Measured properties

[measured] Ni2P (P-62m, Ni2P type, annealed at 700 C, with Ni12P5): unit cell = a = 5.87 Å, c = 3.39 Å
[measured] SiC (F-43m, zinc blende): unit cell = a = 4.36 Å
[measured] Mn (β-Mn): unit cell = a = 6.31 Å
[measured] SiO2 (P41212, low-cristobalite): unit cell = a = 4.97 Å, c = 6.95 Å
[measured] SbNbO4 (stibiocolumbite, synthetic): unit cell = a = 4.93 Å, b = 11.8 Å, c = 5.56 Å
[measured] BaAl4 (body-centred tetragonal): unit cell = a = 4.54 Å, c = 11.16 Å
[measured] GeSb4Te7 (hexagonal): unit cell = a = 4.21 Å, c = 23.65 Å
[measured] MnTi4(PO4)6 (R-3): unit cell = a = 8.51 Å, c = 21.01 Å
[measured] YbCrO3 (orthorhombic): unit cell = a = 5.2 Å, b = 5.51 Å, c = 7.49 Å
[measured] TiS2 (P-3m1, C6): unit cell = a = 3.4 Å, c = 5.72 Å
[measured] GaSbCl6: unit cell = a = 9.84 Å, b = 7.81 Å, c = 12.5 Å
[measured] TiH2 (Fm-3m, δ hydride, face-centered cubic, stoichiometry close to TiH2): unit cell = a = 4.43 Å
[measured] RbMgNiF6 (Fd-3m, RbNiCrF6 type): unit cell = a = 9.98 Å
[measured] Cu2HgI4 (F-43m, cubic B3, high-temperature phase, above 70 C): unit cell = a = 6.12 Å
[measured] UOCl (P4/nmm, PbFCl type): unit cell = a = 4 Å, c = 6.85 Å
[measured] Ca(Sm0.5Ta0.5)O3 (perovskite, monoclinic): unit cell = a = 4.05 Å, b = 4.04 Å, c = 4.05 Å
[measured] Te (γ-Se type): unit cell = a = 4.46 Å, c = 5.93 Å
[measured] Re (P63/mmc, hexagonal close packed): unit cell = a = 2.76 Å, c = 4.45 Å
[measured] LuS (cubic): unit cell = a = 5.32 Å
[measured] CdRh2O4 (Fd-3m, spinel): unit cell = a = 8.78 Å
[measured] PrVO3 (orthorhombic): unit cell = a = 5.47 Å, b = 5.53 Å, c = 7.77 Å
[measured] ZrS3 (ZrSe3 type, 298 K): unit cell = a = 5.12 Å, b = 3.63 Å, c = 8.99 Å
[measured] C25SbCl4.3 (stage 2 graphite intercalation compound, c-axis identity period (layer repeat)): unit cell = c = 12.88 Å
[measured] UB12 (Fm-3m, ZrB12 type): unit cell = a = 7.47 Å
[measured] Na5Cr3F14 (P42212, β, tetragonal chiolite type, quenched high-temperature phase, 298 K): unit cell = a = 7.32 Å, c = 10.24 Å
[measured] MnCl2(H2O)2 (monoclinic, CoCl2·2H2O type, 298 K): unit cell = c = 3.69 Å
[measured] SrSi (TlI type): unit cell = a = 4.83 Å, b = 11.29 Å, c = 4.04 Å
[measured] B4C: unit cell = a = 5.6 Å, c = 12.1 Å
[measured] ZrV2 (Fd-3m, C15): unit cell = a = 7.45 Å
[measured] Fe2.5V7.5O16 (P63mc, nolanite, approximate mineral formula): unit cell = a = 5.85 Å, c = 9.29 Å
[measured] Ca(Li0.5Re0.5)O3 (Fm-3m, (NH4)3FeF6 type): unit cell = a = 7.83 Å
[measured] K0.95Li0.05Ta0.63Nb0.37O3 (Pm-3m, cubic perovskite, 298 K): unit cell = a = 3.99 Å